According to lab measurements, Cr (heat of sublimation at melting point) has a cohesive energy of 88.5 kcal/mol.
According to lab measurements, Mn (heat of atomization at 25 C, 298 K) has a cohesive energy of 66.73 kcal/mol.